Reported measurements

Sc (along c, 500 K) | lab-measured | linear thermal expansion coefficient 15.1 10⁻⁶/K
CaFeSi2O6 (hedenbergite, along c, 297 to 1273 K) | lab-measured | linear thermal expansion coefficient 6 10⁻⁶/K
Zn3P2 | lab-measured | linear thermal expansion coefficient 14 10⁻⁶/K
MgAl2O4 (ceramic, 293 to 1273 K) | lab-measured | linear thermal expansion coefficient 8.6 10⁻⁶/K
SiC (ceramic, with 2% BeO additive, 293 to 473 K) | lab-measured | linear thermal expansion coefficient 3.7 10⁻⁶/K
SiO2 (amorphous, fused silica, 298 K) | lab-measured | linear thermal expansion coefficient 0.49 10⁻⁶/K
TiB2 (298 to 1273 K) | lab-measured | linear thermal expansion coefficient 7.4 10⁻⁶/K
Y3Al5O12 (Ia-3d, ceramic, garnet, 298 to 1273 K) | lab-measured | linear thermal expansion coefficient 8 10⁻⁶/K
MgCr2O4 (picrochromite, 373 to 873 K) | lab-measured | linear thermal expansion coefficient 6.8 10⁻⁶/K
In (along c, 10 K) | lab-measured | linear thermal expansion coefficient 4.01 10⁻⁶/K
Nb2N (hexagonal) | lab-measured | linear thermal expansion coefficient 3.24 10⁻⁶/K
Al2O3 (ceramic, 99.8% Al2O3, 0.2% MgO, 96% dense, 293 to 473 K) | lab-measured | linear thermal expansion coefficient 6.2 10⁻⁶/K
BeO (ceramic, sintered, density 2.8 g/cm3, 298 to 573 K) | lab-measured | linear thermal expansion coefficient 6.8 10⁻⁶/K
TiN (δ, 293 to 1273 K) | lab-measured | linear thermal expansion coefficient 9.35 10⁻⁶/K
Si3N4 (ceramic, typical sintered body) | lab-measured | linear thermal expansion coefficient 3 10⁻⁶/K
Si3N4 (ceramic, hot-pressed, 1 wt% magnesia additive, 298 to 1273 K) | lab-measured | linear thermal expansion coefficient 3.5 10⁻⁶/K